[lab-measured] Pb2SiO4 (298 K): heat capacity = 136.92 J/(mol K)